{"formula": "Mn3B4", "source": "lab-measured", "Néel temperature [K]": 393}
{"formula": "Fe1.076Te (with simultaneous structural transition)", "source": "lab-measured", "Néel temperature [K]": 75}
{"formula": "KFe3(OH)6(SO4)2 (approximate)", "source": "lab-measured", "Néel temperature [K]": 60}
{"formula": "KCoF3", "source": "lab-measured", "Néel temperature [K]": 109.5}
{"formula": "Fe0.67Al0.33", "source": "lab-measured", "Néel temperature [K]": 100}
{"formula": "Na2IrO3 (honeycomb, zigzag order)", "source": "lab-measured", "Néel temperature [K]": 18}
{"formula": "HoCoO3 (perovskite type)", "source": "lab-measured", "Néel temperature [K]": 2.4}
{"formula": "KFeF4 (Cmcm)", "source": "lab-measured", "Néel temperature [K]": 137}
{"formula": "SrFeO2 (infinite-layer)", "source": "lab-measured", "Néel temperature [K]": 473}
{"formula": "DyFeO3 (orthoferrite, ordering of Dy sublattice, approximate)", "source": "lab-measured", "Néel temperature [K]": 4.5}
{"formula": "GdCu2Ge2", "source": "lab-measured", "Néel temperature [K]": 14}
{"formula": "UNiSn (F-43m, MgAgAs type)", "source": "lab-measured", "Néel temperature [K]": 43}
{"formula": "CrCl2 (heat capacity maximum)", "source": "lab-measured", "Néel temperature [K]": 16.06}
{"formula": "TmFeO3 (perovskite, Fe sublattice ordering, slightly canted)", "source": "lab-measured", "Néel temperature [K]": 631}
{"formula": "FeF3 (rhombohedral)", "source": "lab-measured", "Néel temperature [K]": 365}
{"formula": "Sm (double hcp, phase formed at about 40 kbar above 300 C)", "source": "lab-measured", "Néel temperature [K]": 27}
{"formula": "Er (onset of longitudinal wave order)", "source": "lab-measured", "Néel temperature [K]": 85}
{"formula": "ErCrO3 (perovskite)", "source": "lab-measured", "Néel temperature [K]": 133}
{"formula": "Nd (listed as magnetic ordering temperature)", "source": "lab-measured", "Néel temperature [K]": 19}
{"formula": "ErMnO3 (hexagonal, approximate value)", "source": "lab-measured", "Néel temperature [K]": 80}
{"formula": "CaCu3Ti4O12 (AA'3B4O12 ordered perovskite, approximate, G-type order of Cu2+)", "source": "lab-measured", "Néel temperature [K]": 25}
{"formula": "Li0.03Mn0.97Se (Fm-3m, NaCl type)", "source": "lab-measured", "Néel temperature [K]": 90}
{"formula": "Ca2CoReO6", "source": "lab-measured", "Néel temperature [K]": 130}
{"formula": "NpBe13", "source": "lab-measured", "Néel temperature [K]": 3}
{"formula": "Rb2Fe0.02Co0.98F4", "source": "lab-measured", "Néel temperature [K]": 102}
{"formula": "FeOF (tetragonal)", "source": "lab-measured", "Néel temperature [K]": 315}
{"formula": "MnO (Fm-3m, NaCl type)", "source": "lab-measured", "Néel temperature [K]": 117.8}
{"formula": "(NH4)Fe3(SO4)2(OH)6 (R-3m, jarosite, upper of two transitions)", "source": "lab-measured", "Néel temperature [K]": 61.7}
{"formula": "ErSb", "source": "lab-measured", "Néel temperature [K]": 3.6}
{"formula": "PrO2", "source": "lab-measured", "Néel temperature [K]": 14}
{"formula": "DyCo2Si2 (I4/mmm, ThCr2Si2 type)", "source": "lab-measured", "Néel temperature [K]": 24}
{"formula": "Sm (hhc stacking, hexagonal sites)", "source": "lab-measured", "Néel temperature [K]": 106}